| Material | E_g (eV) |
|---|---|
| HoB₆ | 0 |
| Ru₇B₃ | 0 |